[experimental] HgS (at 600 nm, cinnabar, maximum): reflectance = 28 %
[experimental] Mn (at 589 nm): reflectance = 64 %
[experimental] W (at 500 nm): reflectance = 50 %
[experimental] CuSbS2 (chalcostibite, white light, natural mineral, mean value): reflectance = 40 %
[experimental] Pt (film, at 200 nm, evaporated film, little aging in air): reflectance = 30 %
[experimental] Cu (film, at 10000 nm): reflectance = 98.9 %
[experimental] FeTe2 (Pnnm, at 580 nm, frohbergite, R2, higher of bireflectance pair): reflectance = 53 %
[experimental] PbCO3 (cerussite, polished section, visible light): reflectance = 10 %
[experimental] Pt (polycrystal, at 404 nm, fcc, polished): reflectance = 61.2 %
[experimental] MnS (alabandite, white light (3050 K source), relative to pyrite 54.5%, 298 K): reflectance = 23.4 %
[experimental] Au (film, at 450 nm): reflectance = 39.7 %
[experimental] Fe3S4 (at 588 nm, smythite): reflectance = 34.5 %
[experimental] CoS2 (cattierite, in air, visible light, rounded): reflectance = 33 %
[experimental] Fe2O3 (at 589.3 nm, strongly anisotropic, higher of two values): reflectance = 27.5 %
[experimental] Fe2O3 (at 420 nm, hematite, maximum): reflectance = 34 %
[experimental] Cu3Se2 (at 546 nm, umangite, in the basal plane): reflectance = 12 %
[experimental] Ni (at 589 nm, derived from optical constants, 298 K): reflectance = 62.1 %
[experimental] Pb14As6S23 (at 481 nm, jordanite, natural mineral, least principal value): reflectance = 38.9 %
[experimental] Pt (at 650 nm, specular): reflectance = 65 %
[experimental] UO2 (at 458 nm, 2500 K): reflectance = 17.8 %
[experimental] Ag (at 650 nm, polished native silver, in air): reflectance = 91 %
[experimental] Pd2Sb (Cmc21, at 650 nm, naldrettite, R2, in air): reflectance = 60.1 %
[experimental] AgPbCu2Bi5S10 (C2/m, at 580 nm, cupropavonite, R2, maximum for polarized light): reflectance = 46.9 %
[experimental] CaF2 (at 108000 nm, fluorite): reflectance = 20.2 %